Laboratory data

By experiment, one obtains for (N2H5)2Co(SO4)2 (triclinic, long-range ordering of weakly coupled chains) a Néel temperature of 1.6 K. By experiment, one obtains for CoO a Néel temperature of 289 K. By experiment, one obtains for NH4MnF3 a Néel temperature of 75.1 K. By experiment, one obtains for NdBa2Cu3O6.35 (Cu2 sublattice ordering) a Néel temperature of 230 K. By experiment, one obtains for Ca2RuO4 (Pbca, A-centered mode, dominant in stoichiometric compound) a Néel temperature of 110 K. By experiment, one obtains for Mn1.3Fe0.7O3 a Néel temperature of 30 K. Measurements on PrSn3 yield a Néel temperature of 7.3 K. Measurements on Sr0.73CuO2 yield a Néel temperature of 10 K. By experiment, one obtains for YBa2Cu3O6 (3D ordering) a Néel temperature of 415 K. By experiment, one obtains for Sm (α, cubic sites) a Néel temperature of 14.8 K. Measurements on SmNiSi2 (Cmcm, CeNiSi2 type) yield a Néel temperature of 9.8 K. Measurements on TbMn2 yield a Néel temperature of 41 K. Measurements on TmNiC2 (Amm2, CeNiC2 type) yield a Néel temperature of 8 K. Measurements on CeIn3 (bulk) yield a Néel temperature of 10 K. By experiment, one obtains for RbMnF3 a Néel temperature of 82 K. Measurements on HoBa2Cu3O7 (Ho ordering, hyperfine-induced, with stacking faults, for Ho) yield a Néel temperature of 0.19 K. Measurements on TlFe2Se2 (approximate) yield a Néel temperature of 450 K. By experiment, one obtains for LiMnPO4 (Pnma, orthorhombic) a Néel temperature of 35 K. By experiment, one obtains for V0.9Se (P63/mmc, NiAs type, approximate value) a Néel temperature of 300 K. Measurements on Tb3Ga5O12 (Ia-3d, garnet) yield a Néel temperature of 0.25 K. Measurements on Cr2GaN (P63/mmc, MAX phase, spin-density-wave transition, approximate) yield a Néel temperature of 170 K. By experiment, one obtains for TbNi2Si2 (I4/mmm, body-centered tetragonal) a Néel temperature of 14.6 K. By experiment, one obtains for CeCoSi a Néel temperature of 8.8 K. By experiment, one obtains for La2Cu2O5 a Néel temperature of 137 K. Measurements on PbFe0.6W0.2Nb0.2O3 (perovskite) yield a Néel temperature of 300 K. By experiment, one obtains for U(Pt0.98Pd0.02)3 a Néel temperature of 3.6 K. By experiment, one obtains for MnSO4 a Néel temperature of 11.5 K. By experiment, one obtains for Er (c-axis component orders (CAM); basal plane component orders at 53 K) a Néel temperature of 80 K. Measurements on Ni0.985S (approximate) yield a Néel temperature of 152 K. By experiment, one obtains for CaFe2As2 (coincides with tetragonal-orthorhombic transition) a Néel temperature of 170 K. Measurements on Nd2Ru2O7 (Fd-3m, pyrochlore, glassy character) yield a Néel temperature of 145 K. By experiment, one obtains for CaFeO3 a Néel temperature of 115 K.